Laboratory data

compound, source, band gap [eV]
"AgLu(MoO4)2 (I41/a, scheelite-type)", experimental, 3.1
B12As2 (indirect), experimental, 3.5
"SiO2 (amorphous, film, thermal oxide)", experimental, 8.8
SnO2 (n-type), experimental, 3.5
"ZnTe (direct, from absorption edge, zero-pressure value of fit, absorption, 298 K)", experimental, 2.3
"CdGeAs2 (photoconductivity, 80 K)", experimental, 0.5
HfO2 (300 K), experimental, 5.7
"BN (P63/mmc, hexagonal, indirect, approximate)", experimental, 6.0
CsCdSmSe3 ((001) face), experimental, 2.5
WO3 (orthorhombic), experimental, 2.8
HgSb4S8 (livingstonite), experimental, 1.7
"SiO2 (amorphous, film, thermal oxide thicker than 1.7 nm on Si, O1s energy loss XPS)", experimental, 8.9
"CdTe (exciton position extrapolated to 300 K plus binding energy, reflectance, 300 K)", experimental, 1.5
"SiC (8H, 4 K)", experimental, 2.8
GaAs (n-type), experimental, 1.4
"GaP (indirect, valence band top at zone centre to X)", experimental, 2.3
"GaAs0.97N0.03 (approximate value, N content about 3%)", experimental, 1.0
"ZnSe (direct, at zone centre, estimated for 0 K, 0 K)", experimental, 2.8
"PbS (cubic, 298 K)", experimental, 0.4
"CuI (F-43m, film, γ, zincblende, p-type, photovoltage spectrum)", experimental, 3.0
"InAs0.8P0.2 (direct, printed as Eg0, apparently the zero-temperature gap)", experimental, 0.6
"GaAs0.2Sb0.8 (E0 transition; flash-evaporated films and bulk samples, optical measurement, 298 K)", experimental, 0.6
"P (black phosphorus, direct, bulk)", experimental, 0.3
Cu2S (0 K), experimental, 1.2